Reported measurements

composition & method & density [g/cm³] \\
\hline
NiSO4(H2O)6 (retgersite) & experiment & 2.1 \\
Zr (polycrystal, commercially pure) & experiment & 6.5 \\